Experimental results

In the laboratory, Cu (99.95% Cu, 293 K) shows a thermal conductivity of 391 W/(m K).

In the laboratory, NaF (crystal 607167J, 13 K) shows a thermal conductivity of 10200 W/(m K).